- PbMn0.02Nb0.04Zr0.4512Ti0.4888O3 (film, effective thin-film e31,f, single-crystal film on MgO): piezoelectric coefficient e31 (measured) -12 C/m²
- ZnO (P63mc, film, wurtzite, effective e31,f of substrate-clamped film): piezoelectric coefficient e31 (measured) -1 C/m²